Laboratory data

| composition | defect level above the valence band [eV], measured |
|---|---|
| GaAs (hole trap in semi-insulating bulk or VPE material, tentative assignment, for Cr) | 0.91 |
| Hg0.61Cd0.39Te (film, acceptor, Sb-doped LPE layer, absorption peak, for Hg vacancy) | 0.0108 |
| Si (donor, substitutional, for Ag) | 0.37 |
| Si (interstitial, for Fe) | 0.385 |
| InN (P63mc, wurtzite, acceptor, for Mg) | 0.06 |
| Si (substitutional, first level, 0/-, for Zn) | 0.316 |
| GaAs (extrapolated to 0 K, for Cr, 0 K) | 0.79 |
| Ge (acceptor, first Au level, for Au) | 0.15 |
| GaP (isoelectronic trap, for Bi) | 0.038 |
| MgO (acceptor on Mg site, hole release energy, for Li) | 0.6 |
| CdTe (acceptor, probably Te site, for Sb) | 0.262 |
| GaAs (acceptor on As site, for Si) | 0.03 |
| Si (single donor, inferred from diffusion under extrinsic background doping, for Si self-interstitial) | 0.39 |
| Ge (first level, for Au) | 0.15 |
| Si (double acceptor level when unoccupied, optical threshold, for Zn) | 0.58 |
| Si (donor level, apparent activation energy, for Pt) | 0.32 |
| SiC (P63mc, 6H, acceptor, for B) | 0.35 |
| Si (for Sn) | 0.37 |
| Si (donor, interstitial-substitutional pair, level FeGa 1, activation energy, for FeGa pair) | 0.25 |
| Si (+/0 transition, amphoteric, at (111)Si/SiO2 interface, approximate, for Pb centre (interfacial Si dangling bond)) | 0.3 |
| Si (single donor, substitutional Co, for Co) | 0.4 |
| Ge (hole trap H1, tentative divacancy assignment, electron-irradiated n-type, emission activation energy, for divacancy) | 0.16 |
| GaAs (double donor, lower of two levels, for EL2 defect (As antisite complex)) | 0.52 |
| Si (acceptor, thermal ionization energy, for In) | 0.16 |